Experimental results

| formula | refractive index, experimental |
|---|---|
| RbTiOAsO4 (at 633 nm, middle principal value) | 1.8379 |
| LiNbO3 (at 532 nm, doped with 5% MgO, along c) | 2.233 |
| FeSO4(H2O)7 (at 589 nm, melanterite) | 1.48 |
| SiO2 (amorphous, at 193.583 nm, fused quartz, 291 K) | 1.56 |
| Ca5(PO4)3F (at 502 nm, fluorapatite, natural crystal, in the basal plane) | 1.6445 |
| Cu (at 688.8 nm, 298 K) | 0.21 |
| Rb2Cu(SO4)2(H2O)6 (at 589 nm, least principal value) | 1.4885 |
| ZrSiO4 (zircon, average value) | 1.95 |
| LiTbF4 (at 589 nm, greatest principal value) | 1.5029 |
| Sn (film, at 730 nm, 78 K) | 2.24 |
| KH2PO4 (at 200 nm, in the basal plane) | 1.621 |
| YAlO3 (Nd-doped, along a) | 1.925 |
| LiAlSi2O6 (at 589 nm, middle principal value) | 1.655 |
| TeO2 (at 633 nm, paratellurite, along c) | 2.412 |
| CaAl2Si4O12(H2O)4 (at 589 nm, leonhardite, least principal value) | 1.505 |
| Ge (at 12000 nm) | 4 |